Experimental results

Researchers measured TaC0.94 and found that its microindentation hardness is 1599 kgf/mm².
When TlAsTe2 (amorphous) is measured, the microindentation hardness is 61 kgf/mm².
When Co2B (load 50 g) is measured, the microindentation hardness is 1150 kgf/mm².
Researchers measured TaB2 (hexagonal) and found that its microindentation hardness is 2500 kgf/mm².
Researchers measured In4SbTe3 (rock-salt, main phase of zone-levelled ingot, about 3% second phase) and found that its microindentation hardness is 120 kgf/mm².
Researchers measured ZnO (average over anisotropy, 300 K) and found that its microindentation hardness is 490 kgf/mm².
Researchers measured BaF2 (Fm-3m, (111) face, fluorite, bulk value) and found that its microindentation hardness is 71 kgf/mm².
When Si3N4 (hexagonal) is measured, the microindentation hardness is 3300 kgf/mm².
Researchers measured Nb0.9V0.1 (arc-melted, annealed) and found that its microindentation hardness is 300 kgf/mm².
When VB2 (hexagonal) is measured, the microindentation hardness is 2800 kgf/mm².
Researchers measured Nd2S3 and found that its microindentation hardness is 330 kgf/mm².
When Zr0.7Y0.5Pr0.1O2.3 (Fm-3m, cubic fluorite) is measured, the microindentation hardness is 1325 kgf/mm².
Researchers measured VN (fcc, 50 g load) and found that its microindentation hardness is 1520 kgf/mm².
When Ti5Si3 (100 g load) is measured, the microindentation hardness is 986 kgf/mm².
Researchers measured Y5Ge3 and found that its microindentation hardness is 987 kgf/mm².
When Zn (metallurgical (not electrodeposited)) is measured, the microindentation hardness is 21 kgf/mm².
When GdB6 (cubic) is measured, the microindentation hardness is 2340 kgf/mm².
When W (bcc, substrate metal under boride layer) is measured, the microindentation hardness is 300 kgf/mm².
Researchers measured Mg0.954Zn0.046 (αMg, 25 g load, primary phase in as-solidified alloy) and found that its microindentation hardness is 116 kgf/mm².
Researchers measured ZnGeP2 (Knoop or Vickers, 50 g load) and found that its microindentation hardness is 1020 kgf/mm².
Researchers measured NiSi (293 K) and found that its microindentation hardness is 400 kgf/mm².
Researchers measured TiN0.79 (load 100 g) and found that its microindentation hardness is 1670 kgf/mm².
Researchers measured TiC (673 K) and found that its microindentation hardness is 1700 kgf/mm².
When ZrSi2 (Cmcm, ceramic, C49, 100 g load, hot-pressed) is measured, the microindentation hardness is 1030 kgf/mm².
Researchers measured Cu3Sn (ε) and found that its microindentation hardness is 560 kgf/mm².
Researchers measured Ni (film, deposited at 425 °C, grain size 19 um, 298 K) and found that its microindentation hardness is 109 kgf/mm².
When C (diamond) is measured, the microindentation hardness is 8000 kgf/mm².
When KCl0.87Br0.13 is measured, the microindentation hardness is 19.4 kgf/mm².
Researchers measured Mo2C (β, L'3) and found that its microindentation hardness is 1500 kgf/mm².
When WC (load 50 g) is measured, the microindentation hardness is 1716 kgf/mm².
Researchers measured Ti (film, deposited at 500 °C, 298 K) and found that its microindentation hardness is 130 kgf/mm².
When NiAl3 is measured, the microindentation hardness is 770 kgf/mm².